formula, source, ferroelectric Curie temperature [°C]
"LiNbO3 (doped with 5.17 mol% Mg, congruent Li/Nb 0.946)", experimental, 1206
BiFeO3 (perovskite), experimental, 850